AgCl (mean over 0.4-20 um range) by measurement -> refractive index 2